Values from experiment

By experiment, one obtains for SiC (P63mc, 4H, N-doped) a thermal conductivity of 280 W/(m K).

Measurements on ZrSiO4 (ceramic, corrected to zero porosity, 1473 K) yield a thermal conductivity of 3.9 W/(m K).

By experiment, one obtains for Si3N4 (bulk) a thermal conductivity of 28 W/(m K).

By experiment, one obtains for TaC (2003 K) a thermal conductivity of 22 W/(m K).

By experiment, one obtains for UN (sample density 14.02 g/cm3, minor C and O, 473 K) a thermal conductivity of 16 W/(m K).

Measurements on Al2O3 (R-3c, corundum, along c) yield a thermal conductivity of 35 W/(m K).

Measurements on NaAlSiO4 (nepheline, 295 K) yield a thermal conductivity of 1.7 W/(m K).

By experiment, one obtains for Ir (600 K) a thermal conductivity of 130 W/(m K).